$E_g$(ZrSiO₄) = 6.5 eV. For Lu₂Fe₃Si₅, the band gap is zero. For KEuSiS₄, $E_g$ = 1.72 eV. For FeSi, the band gap is approximately 0.06 eV.